By experiment, one obtains for KAl2(AlSi3O10)(OH)2 (at 589 nm, muscovite, natural, 1.37% Fe2O3, middle principal value) a refractive index of 1.589.
By experiment, one obtains for ZrF4 (at 589 nm, ZrF4 type, middle principal value) a refractive index of 1.57.
Measurements on AgCl (at 589.3 nm) yield a refractive index of 2.0664.
By experiment, one obtains for Ca3Al2Si3O12 (at 589 nm, grossular garnet) a refractive index of 1.74.
Measurements on ZrSiO4 (at 589 nm, zircon, natural, 1.4 wt% HfO2, in the basal plane) yield a refractive index of 1.95.
Measurements on CdGeAs2 (at 2300 nm, in the basal plane, 298 K) yield a refractive index of 3.6076.
By experiment, one obtains for NH4H2PO4 (at 450 nm, in the basal plane) a refractive index of 1.534.
Measurements on ZnO (P63mc, wurtzite, far infrared, below TO phonon (static), along c, 298 K) yield a refractive index of 2.96.
Measurements on NaClO3 (at 486 nm, cubic) yield a refractive index of 1.5216.
Measurements on InP (at 1060 nm, 298 K) yield a refractive index of 3.3.
Measurements on Al2O3 (R-3c, at 590 nm, corundum, sapphire, in the basal plane) yield a refractive index of 1.768.
Measurements on NaNdSiO4 (at 589 nm, hexagonal, in the basal plane) yield a refractive index of 1.889.